When Hf (commercially pure, 0.2-3% Zr, 293 K) is measured, the Poisson's ratio is 0.26. Researchers measured UO2 (Fm-3m, fluorite, from stiffness constants, along [100]) and found that its Poisson's ratio is 0.23. Researchers measured CaF2 (Fm-3m, fluorite) and found that its Poisson's ratio is 0.26. Researchers measured Al2O3 (ceramic, 99.9% alumina, commercial grade) and found that its Poisson's ratio is 0.22. When SnSe is measured, the Poisson's ratio is 0.37. Researchers measured NaBr (from cubic elastic compliances, -s12/s11, along [100]) and found that its Poisson's ratio is 0.21. Researchers measured Pd (fcc) and found that its Poisson's ratio is 0.39. When Al2O3 (ceramic, spark plasma sintered, about 99% dense) is measured, the Poisson's ratio is 0.234. When Pr (P63/mmc, α, double close-packed hexagonal) is measured, the Poisson's ratio is 0.289. When Al (electroplated, 298 K) is measured, the Poisson's ratio is 0.33. Researchers measured Cu (99.95% pure) and found that its Poisson's ratio is 0.35. When Ru (hcp) is measured, the Poisson's ratio is 0.25. When Nb (Im-3m, bcc) is measured, the Poisson's ratio is 0.399. When MgAl2O4 (Fd-3m, spinel, 293 K) is measured, the Poisson's ratio is 0.27. Researchers measured SiC (ceramic, hot-pressed armor-grade) and found that its Poisson's ratio is 0.165. When Ti0.889Mo0.111 (Ti-20 wt% Mo alloy, 298 K) is measured, the Poisson's ratio is 0.36.